Measured properties

When Ba6Er2Al4O15 (ceramic, about 96% dense ceramic, 298 K) is measured, the shear modulus is 57.7 GPa.
When CaCO3 (R-3c, calcite) is measured, the shear modulus is 31.7 GPa.
Researchers measured CaF2 (fluorite, isotropic polycrystal average) and found that its shear modulus is 41.8 GPa.
Researchers measured Ti (P63/mmc, polycrystal, α (hcp), at the alpha-beta transition temperature, 1155 K) and found that its shear modulus is 20 GPa.